formula & method & unit cell \\
\hline
GeS (orthorhombic) & experiment & a = 10.44 Å, b = 3.65 Å, c = 4.3 Å \\
Dy2(WO4)3 & experiment & a = 7.601 Å, b = 11.333 Å, c = 11.293 Å \\
Nb0.248Ti0.751 (Im-3m, β (bcc)) & experiment & a = 3.29 Å \\
PbBi2Te4 (trigonal) & experiment & c = 41.8 Å \\
FeOCl (FeOCl type) & experiment & b = 3.307 Å \\
LaRe4Al8 (I4/mmm, CeMn4Al8 type) & experiment & a = 9.08 Å, c = 5.19 Å \\
Sr3Fe2O7 (I4/mmm, Ruddlesden-Popper n=2) & experiment & a = 3.864 Å, c = 20.146 Å \\
CaAl2Si2O8 (β, orthorhombic) & experiment & a = 8.224 Å, b = 4.836 Å, c = 8.606 Å \\
Cd2InSbO6 (rhombohedral Mg3TeO6 type) & experiment & a = 9.128 Å, c = 10.977 Å \\
Ni2MnAl & experiment & a = 5.812 Å \\
HgMg (cP2) & experiment & a = 3.45 Å \\
ThIrGa (P-62m, Fe2P type, along c) & experiment & c = 4.074 Å \\
Rh1.5As (P63/m, defective Cr12P7 type) & experiment & a = 9.219 Å, c = 3.532 Å \\
AgBr & experiment & a = 5.77 Å \\
LaAgMg (P-62m, ZrNiAl type) & experiment & a = 7.888 Å \\
CaB2O4 (I (orthorhombic)) & experiment & a = 6.214 Å, b = 11.604 Å, c = 4.284 Å \\
Zn2Bi3Sb3O14 (Fd-3m, ceramic, cubic pyrochlore, phase in ZnO varistor, containing dissolved Co, Mn and Cr) & experiment & a = 10.45 Å \\
CsBrO3 (hexagonal) & experiment & a = 6.506 Å, c = 8.23 Å \\
Tl2Ba2CaCu2O8 (I4/mmm, powder, tetragonal I4/mmm, oxygen content 8+y, sample not single-phase) & experiment & a = 3.864 Å, c = 29.471 Å \\
PuSi2 (I41/amd, α-ThSi2 type) & experiment & a = 3.967 Å, c = 13.72 Å \\
Zn (P63/mmc, hcp, along c) & experiment & c = 4.945 Å \\
NiO (film, cubic, strain-free reference value for X-ray stress analysis) & experiment & a = 4.176 Å \\
I3AsF6 & experiment & a = 8.054 Å, b = 5.942 Å, c = 10.503 Å \\
K2PdCl6 (Fm-3m, cubic) & experiment & a = 9.76 Å \\